| formula | piezoelectric coefficient e33 [C/m²], lab-measured |
|---|---|
| ZnO (film) | 1.22 |
| LiTaO3 | 2 |
| Pb(Zn0.3333Nb0.6667)0.92Ti0.08O3 ([001]C-poled) | 15.4 |
| PbTiO3 (ceramic, tetragonal, lightly doped ceramic, includes extrinsic contributions) | 6.5 |
| CdS (hexagonal 6mm) | 0.44 |
| GaN (P63mc, wurtzite) | 1.12 |
| SiC (P63mc, 6H, 300 K) | 0.2 |
| ZnS (hexagonal) | 0.272 |
| (PbMg0.3333Nb0.6667O3)0.67(PbTiO3)0.33 (poled, small signal) | 20.4 |
| ZnO (hexagonal) | 1.32 |
| Sr0.5Ba0.5Nb2O6 (tetragonal (4mm)) | 9.81 |
| Pb(Zr0.52Ti0.48)O3 (ceramic, poled, derived from measured d and compliances, 298 K) | 11 |